| compound | superconducting temperature [K], measured |
|---|---|
| NbC0.81 (Fm-3m, B1, disordered) | 1.5 |
| Sn | 3.7 |
| YbMo6S8 (Chevrel) | 9 |
| HoNi2B2C0.97 (polycrystal, approximate, upper transition, re-entrant near 5 K) | 7 |
| Bi2Sr2CaCu2O8 (Bi-2212, overdoped, Pb-free) | 71 |
| La3Se4 (I-43d, Th3P4 type) | 7.6 |
| V3Si (approximate) | 17 |
| K3C60 (fcc) | 20 |
| CaLaBaCu2.79Fe0.21O7 (ceramic, onset of diamagnetic transition) | 39 |
| V3Si (amorphous, amorphous or highly disordered) | 1.5 |
| La1.806Sr0.194CuO4 (overdoped) | 30 |
| Er1.2Mo6Se8 (Chevrel phase, upper end of transition width, zero pressure) | 6.2 |
| Na0.31CoO2(H2O)1.3 (polycrystal) | 4.3 |
| MgB2 (maximum onset) | 39 |
| Tl2Ba2CaCu2O8 (I4/mmm, Tl-2212, highest reported) | 115 |
| Hg0.9Pb0.1Ba2Ca2Cu3O8 (tetragonal) | 118 |